MgAl2O4 (Fd-3m, ceramic, spinel, 298 K) was studied experimentally, and its thermal conductivity equals 15.6 W/(m K).
As measured, TiN (ceramic, cubic, 1773 K) is found to have a thermal conductivity of 67.8 W/(m K).
Fe3O4 (magnetite, approximate value) was studied experimentally, and its thermal conductivity equals 6 W/(m K).
Gd2Zr2O7 (Fd-3m, pyrochlore, 1473 K) was studied experimentally, and its thermal conductivity equals 1 W/(m K).
Al2O3 (R-3c, ceramic, α (corundum), 99.5% alumina grade, typical value, 293 K) was studied experimentally, and its thermal conductivity equals 35 W/(m K).
TiSi (298 K) was studied experimentally, and its thermal conductivity equals 17.2 W/(m K).
Nb (polycrystal, bcc, 99.97 wt%, recrystallized) was studied experimentally, and its thermal conductivity equals 54.1 W/(m K).
Bi6Cu2Se3.8Cl0.2O6 (polycrystal, total, parallel to sintering pressure, textured SPS sample, 773 K) was studied experimentally, and its thermal conductivity equals 0.5 W/(m K).
As measured, ZnO (precipitation synthesis, 973 K) is found to have a thermal conductivity of 8 W/(m K).
As measured, Sn (173 K) is found to have a thermal conductivity of 76 W/(m K).
Re (hcp, in the basal plane, 2600 K) was studied experimentally, and its thermal conductivity equals 64.8 W/(m K).
As measured, Cu3VS4 (P-43m, sulvanite, lattice part, approximate, 650 K) is found to have a thermal conductivity of 1.6 W/(m K).
As measured, Cr (polycrystal, 600 K) is found to have a thermal conductivity of 81 W/(m K).
SiO2 (quartz) was studied experimentally, and its thermal conductivity equals 8.5 W/(m K).
Ce0.1Co4Sb12 (1.9e+20 carriers per cm³, skutterudite, nominal composition, measured void occupancy 4.7%) was studied experimentally, and its thermal conductivity equals 3.97 W/(m K).
Cu (1173 K) was studied experimentally, and its thermal conductivity equals 341 W/(m K).
As measured, Cu (polycrystal, high-conductivity copper, 293 K) is found to have a thermal conductivity of 385 W/(m K).
SiO2 (amorphous, 150 K) was studied experimentally, and its thermal conductivity equals 0.8 W/(m K).
Al (polycrystal, 99% pure, annealed, 293 K) was studied experimentally, and its thermal conductivity equals 221.9 W/(m K).
As measured, CaSO4 (anhydrite, approximate value for the rock-forming mineral) is found to have a thermal conductivity of 4.8 W/(m K).
As measured, SiC (ceramic, hot-pressed with small BeO addition) is found to have a thermal conductivity of 270 W/(m K).
Ag6.5Sb6.5Ge37Te50 (750 K) was studied experimentally, and its thermal conductivity equals 1.8 W/(m K).
Al0.5Ga0.5As (alloy, 298 K) was studied experimentally, and its thermal conductivity equals 12 W/(m K).
As measured, (Y0.2Nd0.2Sm0.2Eu0.2Er0.2)AlO3 (ceramic, perovskite, 298 K) is found to have a thermal conductivity of 4.1 W/(m K).